Laboratory data

composition, source, thermal conductivity [W/(m K)]
Cu (oxygen-free copper), experimental, 384
"C (film, diamond, nanocrystalline, 22 nm grains, 2.17 um thick, 298 K)", experimental, 16.6
Cu (298 K), experimental, 390
"Mg (commercially pure, 293 K)", experimental, 155
"Ti2AlC0.5N0.5 (211 MAX phase, lattice part, 298 K)", experimental, 12.4
Ba0.7Sr0.3TiO3 (ceramic), experimental, 4.4
Sn (293 K), experimental, 65.1
"H2O (ice, 273.05 K)", experimental, 2.16
"GaP (cubic, 300 K)", experimental, 100
Ni, experimental, 90.048
"Al (commercially pure, 293 K)", experimental, 210
"CoGe1.5Te1.5 (R-3, polycrystal, ordered skutterudite, lattice part, 298 K)", experimental, 5.25
Ir (1200 K), experimental, 120
"ZnO (approximate, sol-gel sample, 773 K)", experimental, 9.8
KCl (at 0 or 20 °C), experimental, 7.1
"ZrH1.85 (polycrystal, 673 K)", experimental, 34
"Na0.2Ca0.8Al1.8Si2.2O8 (bytownite, bulk average, natural mineral, from water-saturated powder)", experimental, 1.55
"Ni0.25Zn0.75Fe2O4 (ferrite, 100 K)", experimental, 3.2
Pd (298 K), experimental, 70.83
"Rh (fcc, 293 K)", experimental, 130
Cu0.706Zn0.294 (473 K), experimental, 143
TaC (fcc), experimental, 23
Cu (113 to 973 K), experimental, 380
Na (solid near melting point), experimental, 135
"SiO2 (amorphous, fused quartz, 80 K)", experimental, 0.594
"Ni0.889Cr0.111 (90 Ni, 10 Cr, taken as weight percent, 673 K)", experimental, 24.6
"Ge (lattice part, 300 K)", experimental, 63
SrF2 (300 K), experimental, 8.07
"Y2O3 (ceramic, colourless, oxidising atmosphere, 99% purity, 0.5-4% porosity, 2023 K)", experimental, 2.4
"Al2O3 (α, 1273 K)", experimental, 6.06
"C (graphite, pyrolytic, in the basal plane, 80 K)", experimental, 4300
"MgO (ceramic, rough typical value)", experimental, 30